| compound | magnetic order, measured |
|---|---|
| TbNi2Ge2 (I4/mmm, ThCr2Si2 type, collinear, low temperature) | antiferromagnetic |